Measured properties

Experiments find that Cs2HgSn3Se8 (orthorhombic) has a density of 5.194 g/cm³.